Laboratory data

Experiment gives Co2B (I4/mcm, Fe2B type) a Curie temperature of 433 K.
Experiments find that Co (bulk) has a Curie temperature of 1394 K.
Experiment gives SrRuO3 a Curie temperature of 150 K.
Experiments find that Mg0.6Zn0.4Fe2O4 (ceramic, spinel, combustion-synthesised, sintered at 900 C) has a Curie temperature of 475 K.
Experiments find that MnCr2S4 has a Curie temperature of 67 K.
Experiment gives La0.6Sr0.3Ba0.1MnO3 a Curie temperature of 358 K.
Experiment gives Ni0.8Zn0.2Fe2O4 (Fd-3m, spinel) a Curie temperature of 768 K.
Experiment gives EuO (approximate) a Curie temperature of 69 K.
Experiment gives Li0.1Mn0.9Se (Fm-3m, NaCl type, antiferromagnetic at lower temperature) a Curie temperature of 110 K.
Experiments find that NiFe2O4 has a Curie temperature of 896 K.
Experiments find that HoAl2 has a Curie temperature of 26.8 K.
Experiments find that (Cr0.85Mn0.15)2GeC has a Curie temperature of 205 K.